Energy gap
- Ga4B2O9: 4.46 eV
- LiGaTe2: 2.31 eV